Experimental results

- Si (one value listed for both Si and polysilicon): linear thermal expansion coefficient (measured) 2.5 10⁻⁶/K
- CuCl (cubic, 313 to 413 K): linear thermal expansion coefficient (measured) 10 10⁻⁶/K
- MgF2 (P42/mnm, rutile, along c, 298 K): linear thermal expansion coefficient (measured) 13.6 10⁻⁶/K
- VN (approximate): linear thermal expansion coefficient (measured) 8.7 10⁻⁶/K
- Bi12SiO20 (cubic, 298 K): linear thermal expansion coefficient (measured) 11.83 10⁻⁶/K
- SiO2 (α-tridymite, 293 to 373 K): linear thermal expansion coefficient (measured) 17.5 10⁻⁶/K
- HoB4 (293 to 1273 K): linear thermal expansion coefficient (measured) 7.85 10⁻⁶/K
- Ce (4 K): linear thermal expansion coefficient (measured) -3 10⁻⁶/K
- MgAl2O4 (ceramic, 98.5% dense, 298 to 1473 K): linear thermal expansion coefficient (measured) 9 10⁻⁶/K
- Y (along a, 100 K): linear thermal expansion coefficient (measured) 3 10⁻⁶/K
- Pb (273 to 573 K): linear thermal expansion coefficient (measured) 32 10⁻⁶/K
- TiSi2 (mean): linear thermal expansion coefficient (measured) 10.5 10⁻⁶/K